Measured properties

## Ni3(OH)6(H2O)2 (α)
Experimental results
unit cell: a = 3.08 Å, c = 8.09 Å

## MgCO3 (R-3c, magnesite)
Experimental results
unit cell: a = 4.632 Å, c = 15.01 Å

## ZrO2 (monoclinic, 298 K)
Experimental results
unit cell: a = 5.169 Å, b = 5.232 Å, c = 5.341 Å

## LiZnSbO4 (spinel, Li on tetrahedral sites)
Experimental results
unit cell: a = 8.55 Å

## HfS2 (hexagonal cell)
Experimental results
unit cell: a = 3.64 Å

## BaMgF4 (BaZnF4 type)
Experimental results
unit cell: a = 5.81 Å, b = 14.509 Å, c = 4.125 Å

## NaAl(SiO3)2 (jadeite)
Experimental results
unit cell: a = 9.418 Å, b = 8.562 Å, c = 5.219 Å

## PtO2 (P63/mmc, hexagonal)
Experimental results
unit cell: a = 3.08 Å, c = 4.19 Å

## Y(OH)3 (hexagonal)
Experimental results
unit cell: a = 6.261 Å, c = 3.544 Å

## Ag3AsO4 (P-43n, H2_1 type, 90 K)
Experimental results
unit cell: a = 6.132 Å

## SnBi4Te7 (trigonal)
Experimental results
unit cell: a = 4.39 Å

## Mn2(OH)(AsO4) (eveite)
Experimental results
unit cell: a = 8.57 Å, b = 8.77 Å, c = 6.27 Å

## Hg(BrO3)2(H2O)2
Experimental results
unit cell: a = 6.219 Å, b = 9.314 Å, c = 12.529 Å

## Tb2SiO4Se (orthorhombic, 153 K)
Experimental results
unit cell: a = 6.039 Å, b = 6.986 Å, c = 10.813 Å

## U0.48Zr0.52O2 (cubic, solid solution at ZrO2 solubility limit)
Experimental results
unit cell: a = 5.32 Å

## Sm2ZrS5 (orthorhombic)
Experimental results
unit cell: a = 11.491 Å, b = 7.285 Å, c = 7.909 Å

## KHf2(PO4)3 (hexagonal axes)
Experimental results
unit cell: a = 8.68 Å, c = 23.71 Å

## Co(NH3)6SeO4I (Fm-3m, K2PtCl6 type (J1_1))
Experimental results
unit cell: a = 10.81 Å

## Ca2.98Al0.04Si0.98O5 (R3m, R, 1473 K)
Experimental results
unit cell: a = 7.135 Å, c = 25.586 Å

## CdSb (orthorhombic)
Experimental results
unit cell: a = 6.47 Å, b = 8.24 Å, c = 8.53 Å

## Mg2B2O4(OH)2 (ascharite (monoclinic))
Experimental results
unit cell: a = 12.5 Å, b = 10.42 Å, c = 3.14 Å

## Co2Ti1.25Al0.75 (Fm-3m, polycrystal, L21 Heusler)
Experimental results
unit cell: a = 5.863 Å

## KHg(SCN)3 (monoclinic)
Experimental results
unit cell: a = 11.081 Å, b = 4.07 Å, c = 10.915 Å

## ThAu2Ge2 (I4/mmm, powder, ThCr2Si2 type)
Experimental results
unit cell: a = 4.378 Å, c = 10.092 Å